{"formula": "NiFe1.5Al0.5O4 (Fd-3m, spinel)", "source": "experimental", "unit cell": "a = 8.271 Å"}
{"formula": "CuY3SiS7 (hexagonal)", "source": "experimental", "unit cell": "c = 5.656 Å"}
{"formula": "K2PtCl6 (cubic)", "source": "experimental", "unit cell": "a = 9.755 Å"}
{"formula": "BiIn (P4/nmm, powder, PbO type)", "source": "experimental", "unit cell": "a = 5.012 Å, c = 4.779 Å"}
{"formula": "Tl (Im-3m, β, bcc, phase stable above 230 C)", "source": "experimental", "unit cell": "a = 3.882 Å"}
{"formula": "WO2", "source": "experimental", "unit cell": "a = 5.561 Å, b = 4.901 Å, c = 5.663 Å"}
{"formula": "Al7Cu2Fe (tetragonal, grains in Al-Cu-Fe-Si alloy, up to 0.9% Si)", "source": "experimental", "unit cell": "c = 14.83 Å"}
{"formula": "Zr0.8Sn0.2TiO4 (ceramic, low-temperature alpha-PbO2 type, slowly cooled, with ZnO and NiO sintering aids, 298 K)", "source": "experimental", "unit cell": "a = 4.77 Å"}
{"formula": "Cu3.75Hg1.75Sn2S8 (velikite, tetragonal)", "source": "experimental", "unit cell": "a = 5.542 Å, c = 10.908 Å"}
{"formula": "FeSe2 (marcasite type (ferroselite), 298 K)", "source": "experimental", "unit cell": "c = 3.584 Å"}
{"formula": "TiSe2 (P-3m1, CdI2 type)", "source": "experimental", "unit cell": "c = 6.007 Å"}
{"formula": "PbSnO3 (powder, distorted perovskite, monoclinic, monoclinic perovskite subcell, synthesised at high pressure)", "source": "experimental", "unit cell": "a = 4.076 Å, b = 4.043 Å, c = 4.076 Å"}
{"formula": "Ba4LiTa3O12 (P63mc, 8H perovskite)", "source": "experimental", "unit cell": "a = 5.802 Å, c = 19.085 Å"}
{"formula": "Cu0.5(OH)0.5(VO)(PO4)(H2O)2 (3D triclinic)", "source": "experimental", "unit cell": "a = 7.012 Å, b = 12.647 Å, c = 6.302 Å"}
{"formula": "AlPO4 (P3121, berlinite)", "source": "experimental", "unit cell": "a = 4.943 Å, c = 10.974 Å"}
{"formula": "Os (P63/mmc, hcp, along a)", "source": "experimental", "unit cell": "a = 2.733 Å"}